Laboratory data

## Rh (heading says room temperature, text says near 0 C)
Measured results
resistivity: 4.6 μΩ cm

## Sr (800 K)
Measured results
resistivity: 36 μΩ cm

## Cu (E-Cu 58 grade, min. 99.90% purity, 293 K)
Measured results
resistivity: 1.7 μΩ cm

## Bi (273 K)
Measured results
resistivity: 107 μΩ cm

## Ca
Measured results
resistivity: 3.5 μΩ cm

## Rh (around room temperature)
Measured results
resistivity: 4.3 μΩ cm

## C8K (stage 1, in the basal plane, 300 K)
Measured results
resistivity: 9.1 μΩ cm

## TiSi2 (film, co-sputtered thin film, 298 K)
Measured results
resistivity: 25 μΩ cm

## Fe (293 K)
Measured results
resistivity: 9.7 μΩ cm

## Sm (298 K)
Measured results
resistivity: 92 μΩ cm

## ZrGe2 (298 K)
Measured results
resistivity: 410 μΩ cm

## Th (ideal pure strain-free limit, residual resistivity subtracted, 273 K)
Measured results
resistivity: 13 μΩ cm